Measured properties

According to lab measurements, CdTe (film, out-of-plane, 1000 Å cap layer strained on HgCdTe epilayer, along [100], 298 K) has a linear thermal expansion coefficient of 4.7 10⁻⁶/K.

According to lab measurements, SiC (ceramic, sintered with 2-3 wt% Al2O3) has a linear thermal expansion coefficient of 4.7 10⁻⁶/K.

In the laboratory, W (fiber) shows a linear thermal expansion coefficient of 4 10⁻⁶/K.

In the laboratory, Mg2SiO4 (forsterite, mean linear, 373 to 473 K) shows a linear thermal expansion coefficient of 9.4 10⁻⁶/K.

In the laboratory, Ti (polycrystal, commercially pure, 293 to 373 K) shows a linear thermal expansion coefficient of 8.2 10⁻⁶/K.

In the laboratory, CrSi2 (298 to 973 K) shows a linear thermal expansion coefficient of 12.2 10⁻⁶/K.

In the laboratory, B4C (1773 K) shows a linear thermal expansion coefficient of 7 10⁻⁶/K.

According to lab measurements, V2O5 (orthorhombic, along b, 298 to 873 K) has a linear thermal expansion coefficient of 55.4 10⁻⁶/K.

In the laboratory, WC (α, hexagonal, 298 to 1273 K) shows a linear thermal expansion coefficient of 5.2 10⁻⁶/K.

According to lab measurements, SiO2 (amorphous, type III silica glass, 273 to 873 K) has a linear thermal expansion coefficient of 0.558 10⁻⁶/K.

According to lab measurements, Cr2O3 (R-3c, corundum, above the Neel temperature, along c) has a linear thermal expansion coefficient of 5.1 10⁻⁶/K.

According to lab measurements, Al2O3 (ceramic, 99.5% alumina, about 200 C, 473 K) has a linear thermal expansion coefficient of 7.7 10⁻⁶/K.

According to lab measurements, Fe (573 K) has a linear thermal expansion coefficient of 13.4 10⁻⁶/K.

According to lab measurements, MgF2 (polycrystal, hot-pressed) has a linear thermal expansion coefficient of 11 10⁻⁶/K.

In the laboratory, MoS2 (hexagonal, along c, 300 to 1000 K) shows a linear thermal expansion coefficient of 8.65 10⁻⁶/K.

In the laboratory, Al (293 to 873 K) shows a linear thermal expansion coefficient of 28.5 10⁻⁶/K.